Experimental results

Task: give the experimental result for Si3N4 (amorphous, film, 298 K).
Answer: linear thermal expansion coefficient 4 10⁻⁶/K